CdCr2Se4
Band gap: 1.3 eV

CdGeAs2
Band gap: 0.53 eV